Laboratory data

Measurements on Cu2SnS3 (monoclinic, larger cell) yield a unit cell of c = 19.91 Å.
By experiment, one obtains for Pd34Se11 (P21/n setting) a unit cell of a = 21.413 Å, b = 5.504 Å, c = 12.03 Å.